Researchers measured (ZrO2)0.8212(Y2O3)0.1788 (cubic, 673 K) and found that its elastic constant C12 is 105.6 GPa. Researchers measured KCl (Fm-3m, B1, adiabatic, 298 K) and found that its elastic constant C12 is 6.98 GPa. Researchers measured InSb (F-43m, zinc blende, 300 K) and found that its elastic constant C12 is 35.31 GPa. Researchers measured Mg2Si (Fm-3m) and found that its elastic constant C12 is 22 GPa. When MnO (500 K) is measured, the elastic constant C12 is 111.7 GPa. Researchers measured Mg0.845Fe0.152SiO3 (orthorhombic pyroxene, 298 K) and found that its elastic constant C12 is 70.1 GPa. Researchers measured RbCl (210 K) and found that its elastic constant C12 is 6.73 GPa. When Fe (cubic, 298 K) is measured, the elastic constant C12 is 140 GPa. Researchers measured CaCO3 (R-3c, calcite, 300 K) and found that its elastic constant C12 is 55.78 GPa. Researchers measured Tb (P63/mmc, α, hcp, adiabatic, 300 K) and found that its elastic constant C12 is 24.32 GPa. Researchers measured KGa(SO4)2(H2O)12 (alum) and found that its elastic constant C12 is 9.94 GPa. When Nb (Im-3m, bcc, 298 K) is measured, the elastic constant C12 is 132.9 GPa. Researchers measured H2O (ice, adiabatic, artificial ice, 257 K) and found that its elastic constant C12 is 7.153 GPa. Researchers measured HgIn2Te4 (I-42m, defect stannite) and found that its elastic constant C12 is 25.4 GPa. Researchers measured GaSb (zincblende, 300 K) and found that its elastic constant C12 is 40.2 GPa.